{"formula": "Ga2Te3 (approximately zincblende type (B3))", "source": "measured", "unit cell": "a = 5.89 Å"}